Experimental results

formula	electron mobility (experimental) [cm²/(V s)]
C (Fd-3m, diamond, 300 K)	2800
Si (Fd-3m, 1e+17 carriers per cm³, diamond, n-type, 300 K)	800
ZnO (film, n-type, net doping 6e17 cm-3, 50 nm homoepitaxial film on MgZnO buffer, Hall)	90
Ga0.92Al0.08As (film, 1.3e+18 carriers per cm³, n-type, S-doped, as grown, Hall, 77 K)	390
GaAs (weak doping, weak field, Hall, 300 K)	9400
GaAs (7e+14 carriers per cm³, n-type, vapour phase grown, 77 K)	106000
GaN (F-43m, film, 3e+19 carriers per cm³, zincblende, n-type, Si-doped, maximum versus carrier density, dislocation-limited)	82
Si (77 K)	25000
InP (film, 1.6e+14 carriers per cm³, n-type, VPE-grown, 300 K)	5300
CdSe (near-intrinsic impurity level, 400 K)	500
GaAs (doped n-type, plasma frequency 274 cm-1, Hall)	2750
Bi2Te3 (rhombohedral, 300 K)	800
InP (2.2e+16 carriers per cm³, n-type, 293 K)	3460
GaAs (donor density 1e16 cm-3)	6500
InSb (film, 0.7 um film on Si)	48000
CdSe (α, 298 K)	500